Experimental results

## YBa2Cu3O7 (powder, 16O-enriched, before gas exchange, near full oxygenation)
Lab-measured results
unit cell: a = 3.82 Å, b = 3.89 Å, c = 11.68 Å

## Gd (R-3m, 9R, 298 K)
Lab-measured results
unit cell: a = 3.61 Å, c = 26.03 Å

## Lu2Si2O7 (powder, type C (monoclinic))
Lab-measured results
unit cell: a = 6.76 Å, c = 4.68 Å

## Ce3Si5
Lab-measured results
unit cell: a = 4.18 Å

## Sr4Ce6(SiO4)6(OH)2 (P63/m, apatite)
Lab-measured results
unit cell: a = 9.67 Å, c = 7.14 Å

## Ca (Im-3m, γ, bcc, high-temperature phase, stable above 1010 K)
Lab-measured results
unit cell: a = 4.48 Å

## PbZrO3 (tetragonal perovskite, pseudotetragonal subcell, 298 K)
Lab-measured results
unit cell: c = 4.1 Å

## Ni2P (P-62m, powder, Fe2P type)
Lab-measured results
unit cell: c = 3.39 Å

## U (alpha, 298 K)
Lab-measured results
unit cell: a = 2.85 Å, b = 5.87 Å, c = 4.95 Å

## Tl2Ba2CuO6 (tetragonal, 2201)
Lab-measured results
unit cell: a = 3.83 Å, c = 23.24 Å

## ThCu2Ge2 (I4/mmm, ThCr2Si2 type)
Lab-measured results
unit cell: a = 4.15 Å, c = 10.14 Å

## AgGaP2Se6 (α, orthorhombic)
Lab-measured results
unit cell: a = 12.17 Å, b = 22.48 Å, c = 7.47 Å

## Y3Fe5O12 (Ia-3d, garnet)
Lab-measured results
unit cell: a = 12.4 Å

## (H(H2O)0.26)12Sb12O36 (Im-3)
Lab-measured results
unit cell: a = 9.47 Å

## LiNi0.79Co0.1Mn0.1Al0.01O2 (R-3m, powder, α-NaFeO2 type)
Lab-measured results
unit cell: a = 2.87 Å, c = 14.2 Å

## Ca2NF (rocksalt-based)
Lab-measured results
unit cell: a = 4.94 Å

## La2O2SO4 (powder, orthorhombic)
Lab-measured results
unit cell: a = 4.29 Å, b = 4.19 Å, c = 13.72 Å

## Na3K(AlSiO4)4 (P63, nepheline)
Lab-measured results
unit cell: a = 9.99 Å, c = 8.33 Å

## Ga5IrU (P4/mmm, HoCoGa5 type)
Lab-measured results
unit cell: a = 4.32 Å, c = 6.75 Å

## Ba2Ge2Te5 (orthorhombic)
Lab-measured results
unit cell: a = 13.39 Å

## Se2Br2 (monoclinic, 253 K)
Lab-measured results
unit cell: a = 7.33 Å, b = 14.27 Å, c = 4.99 Å

## Mg38.5Al61.5 (Fd-3m, β, 673 K)
Lab-measured results
unit cell: a = 28.24 Å

## Hf2PbC (211 MAX phase)
Lab-measured results
unit cell: c = 14.46 Å

## Gd0.021Co4Sb12 (Im-3, polycrystal, skutterudite)
Lab-measured results
unit cell: a = 9.04 Å